Laboratory data

compound & method & superconducting temperature [K] \\
\hline
HgBa2Ca2Cu3O8 (film, Hg-1223, end of transition, approximate, sputtered precursor film on (100) SrTiO3) & experiment & 130 \\
Cr3Ru (Pm-3n, A15, as cast) & experiment & 2.15 \\
Bi2Sr2CaCu2O8 (double CuO2 layer (2212), approximate, depends on oxygen content) & experiment & 85 \\
Y2O2Bi (I4/mmm, polycrystal, ThCr2Si2 type, approximate; only with excess interstitial oxygen, pristine Y2O2Bi not superconducting) & experiment & 2 \\
Pr0.5Pt4Ge12 (polycrystal) & experiment & 7.66 \\
LaZn (Pm-3m, B2) & experiment & 1.04 \\
EuFe2As1.4P0.6 (I4/mmm, ThCr2Si2 type) & experiment & 30 \\
Mo2C (orthorhombic, excess carbon present) & experiment & 4.05 \\
Al5Nb34Ti35V5Zr21 (Im-3m, bcc) & experiment & 6.47 \\
Bi2Sr2CaCu2O8 (Bi-2212, highest reported, oxygen-deficient by unspecified amount) & experiment & 85 \\
Ru3Si2Th (LaRu3Si2 type) & experiment & 3.98 \\
Bi2Sr2CuO6 (orthorhombic, unspecified oxygen excess delta) & experiment & 8.5 \\
Y2O2Bi (polycrystal, nominal O content 1.8 per formula, excess O incorporated) & experiment & 2.14 \\
Nd1.6Sr0.2Ce0.2CuO4 & experiment & 27 \\
TlBa2Ca2Cu3O9 & experiment & 116 \\
Ag0.15Zn0.85 & experiment & 0.09 \\
Fe0.98Cr0.02Se (P4/nmm, PbO structure) & experiment & 12 \\
Y0.84Th0.16S1.3 (Fm-3m, NaCl type) & experiment & 1.5 \\
Na0.16K0.70Fe1.72Se2 (bulk) & experiment & 29 \\
Eu0.25Ca0.75RbFe4As4 (P4/mmm, polycrystal, 1144-type, approximate onset of diamagnetism) & experiment & 36 \\
TbO0.9F0.1FeAs (1111) & experiment & 46 \\
CeCu2Si2 (approximate) & experiment & 0.7 \\
HgBa2Ca2Cu3O8 (oxygen nonstoichiometric, highest of series, approximate) & experiment & 135 \\
Tl2Ba2CaCu2O8 & experiment & 112 \\